Reported measurements

Measurements on Pb0.92Ti0.08O1.08 (P4/nmm, powder, α-PbO type) yield a unit cell of a = 3.966 Å, c = 4.977 Å.

By experiment, one obtains for Na6Mn2(CO3)4(SO4) (Fd-3, manganotychite) a unit cell of a = 13.995 Å.

By experiment, one obtains for Cu8SiSe6 (orthorhombic) a unit cell of b = 7.212 Å.

By experiment, one obtains for TiGe2 (C54) a unit cell of a = 8.58 Å, b = 5.02 Å, c = 8.85 Å.